Experimental results

compound, source, density [g/cm³]
Ag0.990Cd0.010, measured, 10.5
SrSn2Se4 (orthorhombic), measured, 5.245
"CsPbBr3 (orthorhombic, 300 K)", measured, 4.87
Pt0.95Ir0.05, measured, 21.5
"Mo2B (tetragonal, theoretical density)", measured, 9.23
Cd (80 K), measured, 8.8121
HfF4, measured, 7.1
MgCO3 (specific gravity relative to water), measured, 2.99
VF3 (R-3c), measured, 3.363
"TiFe2O4 (Fd-3m, ulvospinel)", measured, 4.91
"CsGaSnS4 (β, cubic)", measured, 3.746
"CaSn(BO3)2 (R-3, nordenskiöldine)", measured, 4.2